Values from experiment

formula & method & diffusion prefactor D0 [cm²/s] \\
\hline
InAs (for Au) & experiment & 0.00058 \\
Cr0.517Fe0.483 (for Fe, 1273 to 1473 K) & experiment & 27 \\
Zn0.9965Ag0.0035 (for Ag, in the basal plane, 593 to 688 K) & experiment & 0.49 \\
Zr (protium, absence of trapping, for H) & experiment & 0.008 \\